Measured properties

Q: What activation energy of ionic conduction has been measured for (ZrO2)0.91(Y2O3)0.09 (fluorite, dopant percentage taken as mol%, for O)?
A: 0.8 eV.

Task: give the experimental result for KI (from fit of sigma, not sigma T, 773 to 953 K).
Answer: activation energy of ionic conduction 1.77 eV

Task: give the experimental result for TlI.
Answer: activation energy of ionic conduction 0.698 eV

Q: What activation energy of ionic conduction has been measured for Ag2HgI4 (powder, β, 295 to 308 K)?
A: 0.65 eV.